Measured properties

CaTiSiO5 (titanite) | experimental | melting point 1397 °C
CoSb3 (Im-3, skutterudite, incongruent (peritectic temperature)) | experimental | melting point 873 °C
CsZrF5 | experimental | melting point 490 °C
PbSO4 (approximate) | experimental | melting point 1085 °C
Na (Im-3m, bcc) | experimental | melting point 97.5 °C
TiO2 | experimental | melting point 1900 °C
Rb3TiCl6 | experimental | melting point 794 °C
N2H5NO3 (solid) | experimental | melting point 70 °C
Pb4SiO6 (α) | experimental | melting point 725 °C
Re (P63/mmc, hcp) | experimental | melting point 3170 °C
ZrI4 (sealed tube) | experimental | melting point 499 °C
BiCrO3 (powder) | experimental | melting point 1040 °C
Cr3O4 | experimental | melting point 1665 °C
BeCl2 | experimental | melting point 404.8 °C
Cs0.65Pb3.65Bi11.35Se21 (monoclinic, congruent) | experimental | melting point 687 °C
RbBF4 (Pnma) | experimental | melting point 590 °C